For Ce3Cl(SiS4)2, E_g = 2.77 eV.

CePt2In7 has an energy gap of 0 eV. It is a metal.